In the laboratory, B4.3C (from disordered to higher-order distribution of polar C atoms) shows a transition pressure of 33 GPa.
According to lab measurements, Ba (hcp, to host-guest structure like Sr-V) has a transition pressure of 12 GPa.
According to lab measurements, ZnTe (cinnabar, to Cmcm distorted-NaCl structure (ZnTe-III)) has a transition pressure of 12 GPa.
According to lab measurements, Er (hR9, to hP4) has a transition pressure of 24 GPa.
According to lab measurements, Eu (P63/mmc, hcp, to Eu-III, 298 K) has a transition pressure of 32 GPa.
According to lab measurements, H2S (to phase IV, approximate, 298 K) has a transition pressure of 10 GPa.
According to lab measurements, SnO2 (ZrO2 type, to cottunite (PbCl2 type)) has a transition pressure of 74 GPa.
In the laboratory, SnO (P4/nmm, romarchite, to orthorhombic distortion of the tetragonal structure) shows a transition pressure of 2.5 GPa.